LiPb2(PO3)5 | lab-measured | monoclinic angle β 91.01 °
BeMn(PO4)(OH) (väyrynenite, natural, Mn site about 0.69 Mn, 0.22 Fe) | lab-measured | monoclinic angle β 102.81 °
Fe2(PO4)(OH) (wolfeite) | lab-measured | monoclinic angle β 108.4 °
Pb2Ni3Se2 (monoclinic) | lab-measured | monoclinic angle β 124.24 °
Ca3SiO5 (M3, stabilized with Mg) | lab-measured | monoclinic angle β 94.12 °
KMnF4 (monoclinic, 298 K) | lab-measured | monoclinic angle β 90.432 °
PdBr2 (γ) | lab-measured | monoclinic angle β 102.2 °
ErNi7.9B2 (298 K) | lab-measured | monoclinic angle β 117.76 °
Pu (β, monoclinic) | lab-measured | monoclinic angle β 138.65 °
Y2FeBe2Si2O10 (gadolinite-(Y)) | lab-measured | monoclinic angle β 90.31 °
(NH4)4UF8 | lab-measured | monoclinic angle β 121.19 °
ThSe3 (ZrSe3 type) | lab-measured | monoclinic angle β 97.05 °